Measured properties

compound	elastic constant C13 (measured) [GPa]
NH4H2PO4 (tetragonal, 298 K)	19.8
Mg1.84Fe0.16SiO4 (olivine)	71.6
CdS (P63mc, B4 (α-ZnS type), 300 K)	45.67
ZrSiO4 (zircon)	154
NH4H2AsO4 (I-42d, 293 K)	18.38
MgSiO3 (protoenstatite, 298 K)	59
Mg2SiO4 (forsterite, 700 K)	64.3
CdS (P63mc, wurtzite)	45.7
Cd (hexagonal, 300 K)	39.9
Al2SiO5 (andalusite)	116.2
Al2BeO4 (chrysoberyl, 298 K)	111
LiNbO3 (constant electric field)	75
SiO2 (quartz, trigonal, 298 K)	11.91
Fe2SiO4 (fayalite (olivine), adiabatic, recommended from several dynamic techniques, 298 K)	92
CaMoO4	44.6
Na0.396K0.005Mg0.537Ca0.550Fe0.072Cr0.022Ti0.007Mn0.001Al0.433Si1.971O6 (omphacite, hydrous, ~710 ppm water, 298 K)	70